Measured properties

| compound | density [g/cm³], experimental |
|---|---|
| HNO3(H2O) (solid, 194 K) | 1.764 |
| TiO2 (I41/amd, anatase, specific gravity) | 3.857 |
| Ni | 8.911 |
| (K2CO3)2(H2O)3 | 2.13 |
| CaPtF6 (R-3, powder, LiSbF6 type) | 4.86 |
| Sr (fcc, 293 K) | 2.58 |
| GdF3 (Pnma, orthorhombic YF3 type, X-ray density) | 7.047 |
| BaMn2Fe(Si2O8)(OH) (ericssonite) | 4.21 |
| Fe3O4 (magnetite, natural material) | 5.17 |
| SrNa0.5Re0.5O3 (perovskite, X-ray density) | 5.936 |
| Cu2S (chalcocite, X-ray density) | 5.792 |
| ZnO (P63mc, zincite, natural gem-quality mineral, trace Mn) | 5.66 |
| TbB4 | 6.55 |
| CaSmTh(AsO4)3 (I41/amd, xenotime-related) | 5.63 |
| Na2S2 (P63/mmc, β, Li2O2 type) | 2.05 |
| NiAl2O4 (293 K) | 4.45 |